| formula | thermal conductivity [W/(m K)], lab-measured |
|---|---|
| ThO2 (ceramic, 0% porosity, 473 K) | 8 |
| Zn (673 K) | 102 |
| Y2O3 (100 K) | 140 |
| Ru0.25Pd0.25Fe0.25Ni0.25Sb3 (skutterudite, lattice part) | 2.4 |
| U3Bi4 (300 K) | 19 |
| Pt (273 K) | 75 |
| Bi1.5Sb0.5Te3 (lattice part, p-type, in the basal plane, 298 K) | 0.79 |
| W (Im-3m, bcc, 773 K) | 130 |
| Al2O3 (ceramic, 99.5% pure, 298 K) | 32 |
| Nb (bcc) | 54 |
| SiO2 (amorphous, fused quartz glass) | 1.4 |
| UN (Fm-3m, rocksalt, 473 K) | 18 |
| Ge (293 K) | 62 |
| Zn (hot-rolled, 298 K) | 110 |
| Nd (273 K) | 16 |
| Fe (99.12% purity, 273 to 373 K) | 71 |
| Ge28Sb12Se60 (amorphous) | 0.22 |
| BeO (ceramic, typical value) | 300 |
| WC | 110 |
| SiC (ceramic, β, sintered with B and C additives, about 98% dense, 298 K) | 71 |
| Bi2S2.90Cl0.10 (polycrystal, orthorhombic, Cl-doped, textured sintered sample, perpendicular to pressing direction, total, 298 K) | 0.67 |
| Ga2O3 (β, along [010], 300 K) | 27 |
| ThO2 (673 K) | 5.1 |
| Ni (99.9% pure, 373 K) | 83 |